- CuAlSe2 (at 500 nm, along c): refractive index (experimental) 2.7886
- BaTiO3 (median index): refractive index (experimental) 2.4
- Re (at 633 nm, along c): refractive index (experimental) 2.94
- Pt(NH3)2Cl2(OOH)2 (greatest principal value): refractive index (experimental) 1.756
- BeAlSiO4(OH) (at 589 nm, euclase, mean of highest and lowest indices): refractive index (experimental) 1.665
- CaSiO3 (P21/c, at 589 nm, α, monoclinic S3_3 type, greatest principal value): refractive index (experimental) 1.6325
- NH4Al(SO4)2(H2O)12 (Pa-3, at 686 nm): refractive index (experimental) 1.456
- Rb2Cd(SO4)2(H2O)6 (at 589 nm, Tutton's salt, least principal value): refractive index (experimental) 1.4798
- KH2PO4 (at 1152.28 nm, tetragonal, in the basal plane): refractive index (experimental) 1.4913
- Zn(NH3)2Br2 (at 589 nm, middle principal value): refractive index (experimental) 1.6723
- SiO2 (amorphous, at 61.99 nm, glass): refractive index (experimental) 0.859
- CaCO3 (Pnma, at 656 nm, aragonite, middle principal value): refractive index (experimental) 1.6778
- TiO2 (P42/mnm, at 480 nm, rutile, along c): refractive index (experimental) 3.08
- Hg0.795Cd0.205Te (at 20000 nm, 150 K): refractive index (experimental) 3.61
- FeGe(OH)6 (at 589 nm, tetragonal, single value): refractive index (experimental) 1.737
- SiO2 (at 589 nm, cristobalite): refractive index (experimental) 1.486